Reported measurements

Measurements on Si (neutral defect component, equilibrium, for B) yield a diffusion prefactor D0 of 0.037 cm²/s.

By experiment, one obtains for Ta (above 273 K, H/Ta = 0.056, for H) a diffusion prefactor D0 of 0.00044 cm²/s.

By experiment, one obtains for Co0.9Fe0.1 (fcc, interdiffusion, for Co-Fe, 1273 to 1673 K) a diffusion prefactor D0 of 0.0131 cm²/s.

Measurements on Fe (α, paramagnetic range, extrapolated to zero Zn concentration, for Zn, 1068 to 1169 K) yield a diffusion prefactor D0 of 60 cm²/s.

Measurements on Tl (alpha, for Tl, in the basal plane, 420 to 500 K) yield a diffusion prefactor D0 of 0.4 cm²/s.

By experiment, one obtains for Fe (carburization, for C, 1100 to 1400 K) a diffusion prefactor D0 of 0.0167 cm²/s.

Measurements on Ni0.9209Mo0.0791 (for Co, 1323 to 1523 K) yield a diffusion prefactor D0 of 0.21 cm²/s.

Measurements on Ti (polycrystal, β, higher-energy term of two, for Cr, 1223 to 1873 K) yield a diffusion prefactor D0 of 4.9 cm²/s.